FeN0.098 (Fm-3m, austenite, vs alpha-Fe at room temperature; Fe with one nearest N (random-model fit), for Fe) by measurement -> isomer shift 0.15 mm/s
YSr2Cu2.78Fe0.01(SO4)0.21O7 (Pmmm, polycrystal, vs metallic Fe at RT; species C, quasi-octahedral Cu(2) site, for Fe, 298 K) by measurement -> isomer shift 0.16 mm/s
La0.5Sr0.5FeO3 (perovskite, relative to Fe foil, mixed-valence site with 262 kOe field, for Fe, 4.2 K) by measurement -> isomer shift 0 mm/s
SrFeO2.8 (relative to nitroprusside; Fe(IV) line in mixed oxalate decomposition product heated at 1000 C, for Fe, 298 K) by measurement -> isomer shift 0.23 mm/s
Fe5C2 (χ, against α-Fe; site with largest field, for Fe, 298 K) by measurement -> isomer shift 0.26 mm/s
LiI (129I, relative to ZnTe, for I, 80 K) by measurement -> isomer shift -0.38 mm/s
Pd (dilute Fe impurity in the host metal, relative to alpha-Fe, for Fe) by measurement -> isomer shift 0.18 mm/s
FeOCl (powder, relative to metallic iron at room temperature, for Fe, 300 K) by measurement -> isomer shift 0.36 mm/s
Mg0.5Mn0.5Fe2O4 (against Co57 in Pt source, for Fe, 77 K) by measurement -> isomer shift 0.12 mm/s
NH4Sn2F5 (against alpha-Sn, for Sn, 80 K) by measurement -> isomer shift 1.3 mm/s
NiTiO3 (relative to Fe metal; dilute Fe probe, for Fe, 4.2 K) by measurement -> isomer shift 1.2 mm/s
FeS2 (Pa-3, pyrite, relative to metallic iron; mineral in coal, for Fe, 298 K) by measurement -> isomer shift 0.31 mm/s